Experiments find that La4(SiO4)3 (P63/m) has a unit cell of a = 9.69 Å, c = 7.17 Å.

Experiment gives CoIn1.7Cr0.3S4 (Fd-3m, spinel) a unit cell of a = 10.61 Å.

Experiments find that Th2N3 (hexagonal) has a unit cell of a = 3.88 Å, c = 6.17 Å.

Experiments find that Fe3(SO4)4(H2O)22 (bilinite) has a unit cell of a = 6.21 Å, b = 24.33 Å, c = 21.25 Å.

Experiments find that Mn7C3 (orthorhombic) has a unit cell of a = 4.55 Å, b = 6.96 Å, c = 11.98 Å.

Experiment gives Ti a unit cell of a = 2.95 Å, c = 4.7 Å.

Experiments find that MnNi (P4/mmm, L1_0) has a unit cell of a = 3.72 Å, c = 3.52 Å.

Experiment gives Mn3Ge (D0_22, composition Mn3.4Ge, fct subcell) a unit cell of a = 3.82 Å.

Experiment gives Ti2GeC (211 MAX phase) a unit cell of a = 3.07 Å, c = 12.93 Å.

Experiments find that Ti5Si3 (hexagonal) has a unit cell of a = 7.45 Å, c = 5.11 Å.

Experiments find that Mg2SiO4 (olivine, 297 K) has a unit cell of a = 4.75 Å, b = 10.2 Å, c = 5.98 Å.

Experiment gives Na8(Al8Si16O48)(H2O)22 (P63/mmc, gmelinite) a unit cell of a = 13.75 Å, c = 10.06 Å.

Experiment gives Pt0.5Ni0.5 (fcc, substitutionally disordered bulk alloy, 298 K) a unit cell of a = 3.75 Å.

Experiments find that Y (Im-3m, β (bcc), high-temperature phase, stable above 1490 C) has a unit cell of a = 4.11 Å.

Experiment gives P (black, orthorhombic, 295 K) a unit cell of a = 3.31 Å, b = 10.48 Å, c = 4.38 Å.

Experiment gives Fe (Fm-3m, γ (fcc)) a unit cell of a = 3.65 Å.

Experiments find that YBa2Cu3O7 (orthorhombic oxygen-defect perovskite, axis setting with a > b; oxygen content approximately 7) has a unit cell of c = 11.69 Å.

Experiment gives NiFeAlO4 (Fd-3m, powder, spinel) a unit cell of a = 8.16 Å.

Experiments find that Bi2Te3 (powder) has a unit cell of a = 4.39 Å, c = 30.55 Å.

Experiments find that Mn2Ga (I4/mmm, polycrystal, D0_22) has a unit cell of a = 3.9 Å, c = 7.19 Å.

Experiments find that CeCu2Si2 has a unit cell of a = 4.1 Å, c = 9.94 Å.

Experiment gives NiTe2 (P-3m1, CdI2 type) a unit cell of a = 3.86 Å, c = 5.3 Å.

Experiment gives TaCo2 (γ, hexagonal) a unit cell of a = 4.7 Å, c = 15.42 Å.

Experiments find that Li0.92Ni0.4Mn0.4Co0.2O2 (R-3m, R-3m layered, electrode after calendar aging at 45 C) has a unit cell of a = 2.86 Å, c = 14.31 Å.

Experiments find that Sc0.82Ba1.27F5 (α, α-SrFeF5 type) has a unit cell of a = 15.11 Å, b = 7.27 Å, c = 7 Å.

Experiments find that CdTlP3O9 (P-6c2, benitoite type) has a unit cell of a = 6.84 Å, c = 10.15 Å.

Experiment gives K2EuGeSe5 (monoclinic, 167 K) a unit cell of a = 11.81 Å, b = 9.96 Å, c = 8.95 Å.

Experiment gives La (Fm-3m, fcc, form stable from 310 to 868 C) a unit cell of a = 5.3 Å.

Experiments find that MnF2 (orthorhombic high-pressure phase (II)) has a unit cell of b = 5.8 Å, c = 5.36 Å.

Experiment gives K2Mo3O10(H2O)3 (orthorhombic) a unit cell of a = 13.72 Å, b = 7.66 Å, c = 12 Å.

Experiment gives BeAl2O4 (chrysoberyl, Cr-doped (alexandrite)) a unit cell of a = 9.4 Å, b = 5.48 Å, c = 4.42 Å.

Experiment gives SrGeOS2 (orthorhombic) a unit cell of c = 12.1 Å.